Reported measurements

SnTe (cubic, from single-crystal elastic constants, 150 K) | lab-measured | bulk modulus 45 GPa
InTaO4 (P2/c, wolframite) | lab-measured | bulk modulus 179 GPa
NH4ClO4 (solid, isothermal, Birch-Murnaghan fit with K' = 11.0, FC-75 or NaCl medium, 298 K) | lab-measured | bulk modulus 13 GPa
InN (Fm-3m, rocksalt) | lab-measured | bulk modulus 170 GPa